Re3B (Cmcm, orthorhombic, shortest Re-Re distance, for Re-Re) | measured | bond length 2.66 Å
NaCl (for Na-Cl, 300 K) | measured | bond length 2.83 Å
NiAs2 (h, for As-As, 298 K) | measured | bond length 2.447 Å
Mn1.5Fe0.5PO4(OH) (P21/c, triploidite, shortest bond at P(1) site, P(1)-O(7), for P-O) | measured | bond length 1.495 Å
In2Se3 (α', rhombohedral 15-layer, octahedral In, for In-Se) | measured | bond length 2.87 Å
Rb2MgF4 (for Mg-F) | measured | bond length 2.01 Å
PuSi2 (I41/amd, α, ThSi2 type, for Pu-Si) | measured | bond length 3.02 Å
K2CS3(H2O) (P21/c, K(1)-O, for K-O) | measured | bond length 2.738 Å
ZrBr3 (β-ZrCl3 type, for Zr-Br) | measured | bond length 2.67 Å
Ba6Ti17O40 (C2/c, average around Ti(9) site, for Ti-O) | measured | bond length 1.995 Å
NdBa2Cu3O6.85 (Pmmm, orthorhombic, Cu(2)-O(1), long apical bond, for Cu-O) | measured | bond length 2.286 Å
Ba1.14Mo8O16 (triclinic, Mo(1)-Mo(2), distorted clusters, for Mo-Mo) | measured | bond length 2.847 Å
GaN (F-43m, sphalerite (B3), for Ga-N) | measured | bond length 1.948 Å
VO (NaCl type, for V-O) | measured | bond length 2.05 Å
Na2AlH3(P2O7)2 (shortest P-O distance, for P-O) | measured | bond length 1.495 Å
B (R-3m, α-rhombohedral, average within B12 icosahedron, for B-B) | measured | bond length 1.79 Å
PrBa2Cu3O7 (orthorhombic, Cu(2)-O(3) bond, for Cu-O) | measured | bond length 1.9766 Å
Nb3Cl8 (P-3m1, hexagonal, for Nb-Nb) | measured | bond length 2.81 Å
Mn2O3 (Mn2O3 type, mean M-O distance, six-coordinate metal, for Mn-O) | measured | bond length 2.01 Å
FeS (F-43m, zincblende, for Fe-S) | measured | bond length 2.35 Å
Gd (P63/mmc, hcp, shorter of two sets of 6 neighbours, for Gd-Gd) | measured | bond length 3.554 Å
CoAs2 (P21/c, arsenopyrite type, short metal-metal bond, for Co-Co, 298 K) | measured | bond length 2.77 Å
U3Si2 (P4/mbm, tetragonal, for U-Si) | measured | bond length 2.92 Å
Tm (hexagonal, to closest atom out of basal plane, for Tm-Tm) | measured | bond length 3.45 Å